Measured properties

[experimental] Si (for Au, 1000 to 1500 K): activation energy of diffusion = 197 kJ/mol
[experimental] Mo0.08Ni0.92 (polycrystal, for Ni, 1272 to 1673 K): activation energy of diffusion = 236 kJ/mol
[experimental] Ag0.9929Pb0.0071 (polycrystal, for Ag, 973 to 1073 K): activation energy of diffusion = 187 kJ/mol
[experimental] Fe (for Mo, 1023 to 1148 K): activation energy of diffusion = 306 kJ/mol
[experimental] Ag (for Ag, 903 to 1283 K): activation energy of diffusion = 186 kJ/mol
[experimental] Li (polycrystal, for Bi, 413 to 450 K): activation energy of diffusion = 198 kJ/mol
[experimental] Ni (for Au, 1200 to 1400 K): activation energy of diffusion = 272 kJ/mol
[experimental] Sn (for Cu, along a): activation energy of diffusion = 33 kJ/mol
[experimental] Ni (dilute, for Al): activation energy of diffusion = 249 kJ/mol
[experimental] Fe0.547Ni0.453 (polycrystal, for Fe, 1258 to 1578 K): activation energy of diffusion = 302 kJ/mol
[experimental] Ni0.78Cr0.22 (alloy given as Ni-20Cr, taken as wt%, for Cr): activation energy of diffusion = 264 kJ/mol
[experimental] Mg2SiO4 (olivine, for O, along [010]): activation energy of diffusion = 370 kJ/mol